Cl (Cmce, A11, for Cl-Cl, 113 K) by measurement -> bond length 1.98 Å
Sn (tetragonal, for Sn-Sn) by measurement -> bond length 3.02 Å
ReI3 (shorter of two metal-metal distances in Re3I9 cluster, for Re-Re) by measurement -> bond length 2.44 Å
Cr (bcc, for Cr-Cr) by measurement -> bond length 2.49 Å
InAs (zincblende, for In-As) by measurement -> bond length 2.61 Å
CuSO4(H2O)5 (water-water bond with O...O 2.76 A, angle 171 deg, for O-H) by measurement -> bond length 0.96 Å
KNaThF6 (P-3, for K-F) by measurement -> bond length 2.68 Å
BrF3 (solid, shortest of three unequal bonds, for Br-F) by measurement -> bond length 1.72 Å
YbF3 (YF3 type, single value for 9-fold coordination, for Yb-F) by measurement -> bond length 2.3 Å
BaTiO3 (for Ba-O) by measurement -> bond length 2.833 Å
KNiF3 (Pm-3m, perovskite, for K-F) by measurement -> bond length 2.83 Å
NaCaAlF6 (α, mean, 7-coordinate Ca2 site, for Ca-F) by measurement -> bond length 2.343 Å
TmSb (Fm-3m, NaCl type (B1), for Tm-Sb) by measurement -> bond length 3.04 Å
CsMnCl3(H2O)2 (Pcca, Cl(1) site, for Mn-Cl) by measurement -> bond length 2.57 Å
SrI2 (average of three bonds to I(I), for Sr-I) by measurement -> bond length 3.31 Å
Co2Al9 (P21/c, Co2Al9 type, for Co-Al) by measurement -> bond length 2.375 Å
GdFe2 (for Gd-Fe) by measurement -> bond length 3.06 Å
CuO (tenorite, mean of four short bonds, for Cu-O) by measurement -> bond length 1.955 Å
VOSO4 (P4/n, powder, α, four equatorial V-O(2), for V-O) by measurement -> bond length 2.04 Å
GeTe (Fm-3m, NaCl structure, approximate, high-temperature phase above about 650 K, for Ge-Te) by measurement -> bond length 3 Å
BaTiO3 (perovskite, for Ba-O) by measurement -> bond length 2.8 Å
Tl2Mo6Se6 (P63/m, Tl2Mo6Se6 type, shortest of the Mo-chalcogen distances, for Mo-Se) by measurement -> bond length 2.604 Å
CuAu (tetragonal, ordered, for Au-Au) by measurement -> bond length 2.81 Å
Mn2SiO4 (tephroite (olivine), mean of six, M1 site, for Mn-O) by measurement -> bond length 2.206 Å
SrTiO3 (Pm-3m, cubic perovskite, for Ti-O) by measurement -> bond length 1.95 Å
UAl2 (Fd-3m, MgCu2 type, for U-U) by measurement -> bond length 3.39 Å
Gd3Cl3C (Gd3Cl3C type, shortest Gd-Gd, shared octahedron edges, for Gd-Gd) by measurement -> bond length 3.29 Å
Bi7In3Pb4S18 (P21/m, shortest of several Pb-S distances, for Pb-S) by measurement -> bond length 2.811 Å
BaLiF3 (Pm-3m, perovskite, for Ba-F) by measurement -> bond length 2.82 Å
ZnS (for Zn-S) by measurement -> bond length 2.33 Å
YbS (Fm-3m, NaCl type (B1), for Yb-S) by measurement -> bond length 2.84 Å
BaAl2Si2O8 (celsian, average over the tetrahedra, for Si-O) by measurement -> bond length 1.64 Å